- NH4Al(BP2O8(OH)) (monoclinic): unit cell (experimental) a = 9.234 Å, b = 8.37 Å, c = 9.413 Å
- Zr2Rb(PO4)3 (R-3c, rhombohedral): unit cell (experimental) a = 8.66 Å, c = 24.38 Å
- IrSn2 (cF12): unit cell (experimental) a = 6.34 Å
- Pr0.9Sr0.1Co0.2Fe0.6Al0.2O3 (ceramic, orthorhombic perovskite, oxygen content 3-delta, 298 K): unit cell (experimental) a = 5.439 Å, b = 5.313 Å, c = 7.694 Å